Measured properties

In the laboratory, Ni2GaAs (hexagonal) shows a unit cell of a = 3.83 Å.

In the laboratory, YbCr3S6 (orthorhombic) shows a unit cell of a = 12.65 Å, b = 10.82 Å, c = 10.4 Å.

According to lab measurements, LaS (Fm-3m, NaCl type) has a unit cell of a = 5.86 Å.

According to lab measurements, FeSi2 (film, β, nanocrystalline sputtered film, annealed) has a unit cell of a = 9.83 Å, b = 7.711 Å, c = 7.805 Å.

In the laboratory, ZrF4(H2O) (I-42d) shows a unit cell of a = 7.724 Å, c = 11.678 Å.

According to lab measurements, Cd6Sm (Im-3, 1/1 approximant, Tsai-type) has a unit cell of a = 15.589 Å.

According to lab measurements, Cr0.88S (P-3m1, NiAs-related hexagonal) has a unit cell of a = 3.464 Å, c = 5.763 Å.

According to lab measurements, CuAlAsO5 (urusovite) has a unit cell of c = 5.576 Å.

In the laboratory, LuFeB4 (YCrB4 type, 298 K) shows a unit cell of b = 11.29 Å.

In the laboratory, Fe2(MgO)2(BO3)2 (warwickite type) shows a unit cell of a = 9.258 Å, b = 9.427 Å, c = 3.104 Å.

In the laboratory, Mg(OH)2 (brucite) shows a unit cell of a = 3.15 Å, c = 4.77 Å.

According to lab measurements, Fe2Si2O6 (orthoferrosilite) has a unit cell of a = 18.433 Å, b = 9.06 Å, c = 5.258 Å.